Task: give the experimental result for Al.
Answer: vacancy migration energy 0.65 eV

Q: What vacancy migration energy has been measured for LiF (cation vacancy, migration enthalpy, for Li)?
A: 0.7 eV.

Q: What vacancy migration energy has been measured for Al2O3 (for O)?
A: 3.6 eV.

Q: What vacancy migration energy has been measured for Mo?
A: 1.3 eV.

Q: What vacancy migration energy has been measured for NaF (cation vacancy, for Na)?
A: 0.97 eV.

Q: What vacancy migration energy has been measured for KCl (cation migration, for K)?
A: 0.71 eV.

Q: What vacancy migration energy has been measured for PbF2 (Fm-3m, β, for F)?
A: 0.33 eV.

Task: give the experimental result for K (Im-3m, bcc).
Answer: vacancy migration energy 0.038 eV

Q: What vacancy migration energy has been measured for LiF (for Li)?
A: 0.65 eV.

Task: give the experimental result for Si (doubly negative vacancy, irradiated, for Si).
Answer: vacancy migration energy 0.18 eV

Q: What vacancy migration energy has been measured for SrF2 (Fm-3m, fluorite, anion vacancy, well below Tc, for F)?
A: 0.5 eV.

Task: give the experimental result for LiF (bound vacancy, not free, for Li).
Answer: vacancy migration energy 0.66 eV

Task: give the experimental result for KI (for I).
Answer: vacancy migration energy 1.29 eV

Task: give the experimental result for BaF2 (for F).
Answer: vacancy migration energy 0.55 eV

Task: give the experimental result for NaBr (anion vacancy, for Br).
Answer: vacancy migration energy 1.25 eV

Task: give the experimental result for Cu (fcc).
Answer: vacancy migration energy 0.69 eV

Q: What vacancy migration energy has been measured for KBr (for Br)?
A: 0.91 eV.

Task: give the experimental result for LiF (Fm-3m, NaCl structure, for Li).
Answer: vacancy migration energy 0.65 eV

Q: What vacancy migration energy has been measured for Ni (fcc)?
A: 1.04 eV.

Task: give the experimental result for Au (fcc).
Answer: vacancy migration energy 0.82 eV

Q: What vacancy migration energy has been measured for Cu (monovacancy, proton-irradiated, 57Co-doped, from first-order kinetics)?
A: 0.75 eV.

Q: What vacancy migration energy has been measured for Ag0.7Zn0.3 (α)?
A: 0.54 eV.

Task: give the experimental result for Nb.
Answer: vacancy migration energy 1 eV

Task: give the experimental result for NaI (analysis includes long-range electrostatic interactions, for I).
Answer: vacancy migration energy 0.77 eV